Laboratory data

| formula | optical gap [eV], measured |
|---|---|
| Ba0.88Ca0.12Zr0.12Ti0.88O3 (ceramic, UV-visible Tauc plot) | 3.15 |
| Cs2Au2Br6 (optical reflectivity) | 1.6 |
| VO2 (monoclinic, semiconducting phase, just below the 340 K transition, optical measurements) | 0.62 |
| GaAs (amorphous, film, flash-evaporated, annealed to 280 °C) | 1.17 |
| Ge20As10Se70 (amorphous) | 1.78 |
| CdO (film, SILAR film, annealed at 250 C, 6 nm crystallites) | 2.44 |
| NaTaO3 (optical absorption) | 3.8 |
| RhSe3 (polycrystal, defect pyrite, trigonal distortion, n-type) | 0.7 |
| Cd0.95In0.05O (n-type In-doped, Burstein-Moss shifted) | 3.11 |
| CuGaSe2 (film, selenised metal precursor film) | 1.58 |
| Sr2IrO4 (approximate value, optical conductivity, 298 K) | 0.3 |
| C (amorphous, film, diamond-like carbon, laser-ablated from graphite, 308 nm, 1.25e8 W/cm2) | 1.27 |
| Ga2O3 (C2/m, β, E parallel to a*, polarized optical absorption, along a*, 298 K) | 4.56 |
| Gd2CuO4 | 1.36 |
| BaSr2TeO6 (powder, doped with Dy3+, x = 0.08, diffuse reflectance Tauc plot) | 5.17 |
| Ag2Se (293 K) | 0.15 |
| TiO2 (I41/amd, film, anatase, sol-gel, calcined 550 C for 2 h, diffuse reflectance) | 3.35 |
| ZnGeN2 (film, as grown, cation-disordered, Zn/(Zn+Ge) = 0.47, PLE Tauc-like plot, 298 K) | 3.06 |
| TiO2 (I41/amd, film, anatase, treated in argon and O2) | 3.2 |
| ZnSe (film, direct; evaporated, substrate at 200-350 C, Tauc plot) | 2.65 |
| YTaO4 (luminescence excitation spectrum) | 5.2 |
| GeTe2 (amorphous, film, as-deposited, 100 nm thick, Tauc plot) | 0.85 |
| Zn0.1Mg0.9O (film, cubic, nominal composition, grown at 750 C, optical transmission, 298 K) | 6.06 |
| CuGaSe2 (film, co-evaporated, Cu:Ga:Se = 25.2:24.6:50.2) | 1.66 |
| Si (amorphous, film, hydrogenated a-Si:H, undoped, sputtered, annealed, photoconductivity spectroscopy, 298 K) | 1.72 |
| NiP2 (direct, 300 K) | 0.73 |
| Cs2Te (film, optical absorption edge) | 3.5 |
| ZnO (film, spin-cast from aqueous ammine-hydroxo zinc solution, annealed at 80 C, optical transmission) | 3.45 |
| Si (amorphous, film, E04, absorption coefficient 10^4 cm-1, sputtered, unhydrogenated) | 1.44 |
| TiO2 (P42/mnm, ceramic, rutile, diffuse reflectance Tauc plot) | 2.92 |
| ZnO (film, 4% Al doped, transmittance fit) | 3.21 |
| ZnTe (film, direct, sputtered at lowest substrate temperature, Tauc plot) | 2.32 |